Laboratory data

Measurements on SiO2 (P42/mnm, stishovite, isothermal, K0 fixed to separately measured value) yield a pressure derivative of the bulk modulus of 2.8. By experiment, one obtains for PbBi2S4 (Pnma, galenobismutite) a pressure derivative of the bulk modulus of 6.9. Measurements on KF (carobbiite) yield a pressure derivative of the bulk modulus of 5.4. Measurements on MgCO3 yield a pressure derivative of the bulk modulus of 2.3. By experiment, one obtains for Yb4Bi3 (I-43d, polycrystal, anti-Th3P4 type, Murnaghan fit, 0-100 kbar, 298 K) a pressure derivative of the bulk modulus of 7. Measurements on ZnAl2O4 (Fd-3m, powder, spinel, isothermal, 3rd-order Birch-Murnaghan fit, 298 K) yield a pressure derivative of the bulk modulus of 4.9. By experiment, one obtains for Mg2SiO4 (Imma, wadsleyite, adiabatic, anhydrous) a pressure derivative of the bulk modulus of 4.2. By experiment, one obtains for CaS (oldhamite) a pressure derivative of the bulk modulus of 4.9. Measurements on Ti yield a pressure derivative of the bulk modulus of 4.35. Measurements on HgTe yield a pressure derivative of the bulk modulus of 3. Measurements on MgAl2O4 yield a pressure derivative of the bulk modulus of 4.3. By experiment, one obtains for Cd0.5Mn0.5Te (F-43m, zincblende) a pressure derivative of the bulk modulus of 4.1. Measurements on CsBr (Pm-3m, CsCl structure, adiabatic modulus, 300 K) yield a pressure derivative of the bulk modulus of 4.85. Measurements on NiO yield a pressure derivative of the bulk modulus of 3.9. By experiment, one obtains for LiCl (NaCl structure, from pressure derivatives of single-crystal elastic constants) a pressure derivative of the bulk modulus of 5.55. By experiment, one obtains for BaS (6-coordinate) a pressure derivative of the bulk modulus of 5.5. By experiment, one obtains for NaI (298 K) a pressure derivative of the bulk modulus of 5.58. Measurements on BaTe (8-coordinate, high-pressure phase) yield a pressure derivative of the bulk modulus of 4.6. By experiment, one obtains for Mg0.88Fe0.12SiO3 (orthorhombic perovskite, isothermal) a pressure derivative of the bulk modulus of 3.9. Measurements on Al63Cu24Fe13 (powder, icosahedral quasicrystal, Murnaghan EOS fit, 298 K) yield a pressure derivative of the bulk modulus of 4.22. By experiment, one obtains for H2O (ice VII, high-pressure phase, extrapolated to zero pressure, 298 K) a pressure derivative of the bulk modulus of 4.15. By experiment, one obtains for Cu a pressure derivative of the bulk modulus of 5.59. Measurements on Al yield a pressure derivative of the bulk modulus of 4.6. Measurements on K2NiF4 (powder, 298 K) yield a pressure derivative of the bulk modulus of 5.7. By experiment, one obtains for Mg0.42Fe0.54O (Fm-3m, halite) a pressure derivative of the bulk modulus of 5.5. Measurements on Cs (isothermal) yield a pressure derivative of the bulk modulus of 3.79. Measurements on Ca (isothermal, 298 K) yield a pressure derivative of the bulk modulus of 2.616. Measurements on HgTe (F-43m, zincblende) yield a pressure derivative of the bulk modulus of 3.8. Measurements on CO2 (solid, high-pressure solid, extrapolated to zero pressure, 298 K) yield a pressure derivative of the bulk modulus of 7.8. Measurements on SnO2 (P42/mnm, rutile, isothermal, Hill average from single-crystal constants, 298 K) yield a pressure derivative of the bulk modulus of 5.52. By experiment, one obtains for LiF (Fm-3m, rock salt) a pressure derivative of the bulk modulus of 3.9. By experiment, one obtains for MgO (Fm-3m, rock salt, isothermal, from single-crystal elastic constants, 300 K) a pressure derivative of the bulk modulus of 4.5.